In the laboratory, In2(SO4)3(H2O)5 (at 589 nm, greatest principal value) shows a refractive index of 1.53.

In the laboratory, FeZn(SO4)2(OH)(H2O)7 (P21/c, at 589 nm, zincobotryogen, middle principal value) shows a refractive index of 1.551.

In the laboratory, SiC (P63mc, at 589.5 nm, wurtzite) shows a refractive index of 2.648.

According to lab measurements, NH4NO3 (Pmmn, at 668 nm, orthorhombic, stable -18 to 32 C, least principal value) has a refractive index of 1.411.

According to lab measurements, Zn (at 550 nm) has a refractive index of 1.19.

In the laboratory, KCa4(Si4O10)2F(H2O)8 (at 589 nm, apophyllite, single listed index) shows a refractive index of 1.54.

In the laboratory, Nb2O5 (amorphous, film, waveguide film) shows a refractive index of 2.29.

According to lab measurements, Al2(PO4)(OH)F2(H2O)7 (Fddd, at 589 nm, fluellite, middle principal value) has a refractive index of 1.49.

According to lab measurements, CaF2 (Fm-3m, at 589 nm, fluorite, U-doped, red) has a refractive index of 1.44.

According to lab measurements, CaCO3 (Pnma, at 589 nm, aragonite, mean of principal indices) has a refractive index of 1.632.

According to lab measurements, RbAl(SO4)2(H2O)12 (at 589 nm) has a refractive index of 1.4566.

According to lab measurements, CdS (at 633 nm, uniaxial crystal, in the basal plane) has a refractive index of 2.46.

According to lab measurements, NaFe(SO4)2(H2O)6 (C2/c, at 589 nm, amarillite, least principal value) has a refractive index of 1.532.

According to lab measurements, HgS (α (cinnabar, hexagonal)) has a refractive index of 2.8.

According to lab measurements, Fe3(PO4)2(OH)2 (at 589 nm, barbosalite, least principal value) has a refractive index of 1.77.

In the laboratory, (NH4)2S2O8 (at 589 nm, monoclinic, middle principal value, 298 K) shows a refractive index of 1.502.

According to lab measurements, RbAuBr4 (at 589 nm, middle principal value) has a refractive index of 2.02.

According to lab measurements, NaCa3(UO2)(CO3)3(SO4)F(H2O)10 (Cmmm, at 589 nm, schröckingerite, natural, Utah, middle principal value) has a refractive index of 1.537.

According to lab measurements, ZrSiO4 (I41/amd, at 589 nm, zircon, synthetic, in the basal plane) has a refractive index of 1.96.

According to lab measurements, KBr (at 206 nm, 321 K) has a refractive index of 1.986.

According to lab measurements, ZnSe (film, visible light) has a refractive index of 2.6.

According to lab measurements, Zn2(AsO4)OH (at 589 nm, adamite, natural, Laurium, middle principal value) has a refractive index of 1.734.

In the laboratory, Ge (infrared ATR crystal) shows a refractive index of 4.01.

In the laboratory, KAlSi3O8 (adularia, red light, middle principal value) shows a refractive index of 1.523.

In the laboratory, Al2Si2O5(OH)4 (P-1, at 589 nm, kaolinite, greatest principal value) shows a refractive index of 1.565.

In the laboratory, Ca5(PO4)3F (at 589 nm, apatite, in the basal plane) shows a refractive index of 1.632.

In the laboratory, Na6Si13O29(H2O)11 (at 589 nm, β, greatest principal value) shows a refractive index of 1.487.

In the laboratory, In2O3 (film, sol-gel coating) shows a refractive index of 1.95.

In the laboratory, SiO2 (amorphous, fused silica, typical value) shows a refractive index of 1.46.

In the laboratory, CdS (at 4300 nm) shows a refractive index of 2.26.

According to lab measurements, Gd4GeO8 (at 589 nm, greatest principal value) has a refractive index of 1.975.

According to lab measurements, Gd2SiO5 (Ce-doped, 298 K) has a refractive index of 1.85.